Laboratory data

composition & method & thermal conductivity [W/(m K)] \\
\hline
Mg & experiment & 162.8 \\
Al2O3 (ceramic, 99.5% pure substrate, density 3.85 g/cm3, 298 K) & experiment & 36.7 \\
TaB2 (hexagonal) & experiment & 10.9 \\
Be3Al2Si6O18 (beryl, 273 K) & experiment & 8.37 \\
ZrB2 (373 K) & experiment & 61 \\
ThO2 (ceramic, pore-free) & experiment & 8.5 \\
Mg2.16(Si0.3Sn0.7)0.98Sb0.02 (lattice part, nominal composition with excess Mg, 298 K) & experiment & 2.27 \\
LaB6 (ceramic, total, hot-pressed, 298 K) & experiment & 47.7 \\
Ru (600 K) & experiment & 111 \\
(NaCl)0.005Sn0.995Se (polycrystal, p-type, perpendicular to pressing direction, 810 K) & experiment & 0.39 \\
SiO2 (amorphous, fused silica, 100 K) & experiment & 0.692 \\
Si3N4 (ceramic, gas pressure sintered with alumina and yttria additives, virtually pore-free, 298 K) & experiment & 27 \\
SiC (273 K) & experiment & 502.3 \\
Si3N4 (ceramic, β, textured tape-cast, along grain alignment, 5 mass% Y2O3 additive, annealed 2773 K, along x) & experiment & 155 \\
SiO2 (quartz, along a) & experiment & 6.2 \\
VN (293 K) & experiment & 11.3 \\